{"formula": "Pb (at 532 nm)", "source": "measured", "refractive index": 2.79}
{"formula": "LiKSO4 (at 546 nm, in the basal plane)", "source": "measured", "refractive index": 1.474}